CaMgSi2O6 (C2/c, at 589 nm, diopside, natural, near-ideal composition, greatest principal value) by measurement -> refractive index 1.695
Si (at 355 nm) by measurement -> refractive index 5.683
Al2O3 (R-3c, at 589 nm, corundum, natural mineral) by measurement -> refractive index 1.76
Cs3Sb (at 206 nm) by measurement -> refractive index 0.378